Si (average D, concentration dependence neglected, for Bi, 1493 to 1653 K) was studied experimentally, and its diffusion prefactor D0 equals 1030 cm²/s.
Ti (β, interdiffusion at 2.0 at.% V, for V, 1173 to 1523 K) was studied experimentally, and its diffusion prefactor D0 equals 0.006 cm²/s.
As measured, BiSe (Fm-3m, rock-salt, for Se, 373 to 473 K) is found to have a diffusion prefactor D0 of 2.5e-09 cm²/s.
As measured, CuZn (β-brass, effective value, ordered, long-range order 0.78-0.92, for Cu, 565 to 654 K) is found to have a diffusion prefactor D0 of 80 cm²/s.